Experimental results

Gd1.148Fe4B4 (298 K) | lab-measured | unit cell a = 7.05 Å